By experiment, one obtains for Sr(NO3)2 (348 K) a linear thermal expansion coefficient of 32.2 10⁻⁶/K.
Measurements on Al2SiO5 (andalusite, natural sample, along b, 298 to 1273 K) yield a linear thermal expansion coefficient of 9.13 10⁻⁶/K.
By experiment, one obtains for Nb0.019Ta0.981 (provisional smoothed values, annealed, 1000 K) a linear thermal expansion coefficient of 7.3 10⁻⁶/K.
By experiment, one obtains for Cu (polycrystal, fire-refined tough pitch copper, 99.88% Cu, 293 to 573 K) a linear thermal expansion coefficient of 17.7 10⁻⁶/K.
Measurements on MgAl2O4 (Fd-3m, spinel, 293 to 1473 K) yield a linear thermal expansion coefficient of 8.83 10⁻⁶/K.
By experiment, one obtains for LaNi0.8Fe0.2O3 (oxygen-nonstoichiometric (3-δ), may include chemical expansion, 298 to 1073 K) a linear thermal expansion coefficient of 11.5 10⁻⁶/K.
By experiment, one obtains for NbB2 (along c, 1000 to 2300 K) a linear thermal expansion coefficient of 10.7 10⁻⁶/K.
Measurements on Ho yield a linear thermal expansion coefficient of 10.7 10⁻⁶/K.